The band gap is 2.6 eV in In2O3(ZnO)3, against 1.75 eV in NiOOH.